Experimental results

- Al2O3 (alumina): density (measured) 3.9 g/cm³
- RbClO3 (293 K): density (measured) 3.184 g/cm³
- Hg3O2SO4 (trigonal, calculated from X-ray cell): density (measured) 8.43 g/cm³
- BiI3 (290.65 K): density (measured) 5.88 g/cm³
- In5Sn0.5S7 (monoclinic): density (measured) 4.88 g/cm³
- SnSe (theoretical (fully dense) density): density (measured) 6.18 g/cm³
- ZnS (sphalerite): density (measured) 4.2 g/cm³
- SnTe (373 K): density (measured) 6.427 g/cm³
- Al2O3 (polycrystal, α, continuous fibre, >99% pure, nominal): density (measured) 3.9 g/cm³
- Cu (approximate mean of several sources): density (measured) 8.853 g/cm³
- CdSb6S8I4 (triclinic, calculated from X-ray cell): density (measured) 4.86 g/cm³
- BaCO3 (witherite, from specific gravity): density (measured) 4.29 g/cm³